Values from experiment

| formula | bond length [Å], experimental |
|---|---|
| TbBi (Fm-3m, NaCl type (B1), for Tb-Bi) | 3.14 |